The band gap is 2.3 eV for TlPbI3 and 2.13 eV for HgI2 (tetragonal).